Values from experiment

P (2p3/2, for P) | experimental | core-level binding energy 129.9 eV